| formula | density [g/cm³], measured |
|---|---|
| CaFe4(SO4)6(OH)2(H2O)19 (calciocopiapite) | 2.2 |
| Gd2Te3 (orthorhombic, 298 K) | 7.7 |
| Ba(Ce0.5Pa0.5)O3 (perovskite-type) | 7.2 |
| SnS2 | 4.6 |
| Pt (initial density of shock-wave samples) | 21 |
| KBF4 (Pnma, orthorhombic) | 2.5 |
| Ca3Cr2(SiO4)3 (Ia-3d, garnet, natural uvarovite, specific gravity) | 3.8 |
| NH4Br (solid, 240 K) | 2.4 |
| Se (selenium (mineral)) | 4.8 |
| GdCo5 (P6/mmm, CaCu5 type, X-ray density) | 8.8 |
| BaFe12O19 (P63/mmc, magnetoplumbite, 298 K) | 5.3 |
| Fe2SiO4 (500 K) | 4.4 |